Q: What bond length has been measured for Na4OI2 (I4/mmm, anti-K2NiF4 type, for Na-I)?
A: 3.249 Å.

Q: What bond length has been measured for Al2SiO5 (Pnma, sillimanite, tetrahedral Si site, for Si-O)?
A: 1.61 Å.